[measured] H2O (P63/mmc, ice Ih, 253.15 K): static permittivity = 99.4
[measured] BN (at 100 Hz, 603 K): static permittivity = 4.4
[measured] Ba2YbTaO6 (ceramic, microwave frequency): static permittivity = 32
[measured] Pb(Zr0.384Ti0.416Zn0.02613Ni0.00653Li0.0105Mn0.02Nb0.12315Sb0.01368)O3 (ceramic, constant stress, poled, sintered 1200 C): static permittivity = 1653
[measured] Ba0.6Sr0.4TiO3 (film, perovskite, at 1 GHz, pulsed laser deposited film): static permittivity = 470
[measured] LiTaO3 (unclamped (constant stress), in the basal plane): static permittivity = 53.6
[measured] Ti0.9Zr0.1O2 (ceramic, at 4 GHz): static permittivity = 77
[measured] CaMg(CO3)2 (dolomite, mean value for natural mineral): static permittivity = 6.8